composition & method & melting point [°C] \\
\hline
S (β) & experiment & 119 \\